Sb (monoclinic host-guest, to body-centred tetragonal incommensurate host-guest structure) was studied experimentally, and its transition pressure equals 8.6 GPa. As measured, MgGeO3 (orthopyroxene, to ilmenite, 970 K) is found to have a transition pressure of 2.8 GPa. Ge (FCC, first shock transition threshold) was studied experimentally, and its transition pressure equals 14 GPa. KCl (Fm-3m, rock-salt, to CsCl structure, approximate) was studied experimentally, and its transition pressure equals 1.9613 GPa. CdTe (F-43m, sphalerite (B3), to B1 (NaCl type), 298 K) was studied experimentally, and its transition pressure equals 3.2 GPa. As measured, NaClO3 (between phases I and II, 293 K) is found to have a transition pressure of 1.5985 GPa. P (Cmce, A17 (P-I), to rhombohedral A7 (P-II)) was studied experimentally, and its transition pressure equals 4.5 GPa. SiO2 (Pnnm, CaCl2 type, to α-PbO2-type structure, approximate) was studied experimentally, and its transition pressure equals 100 GPa.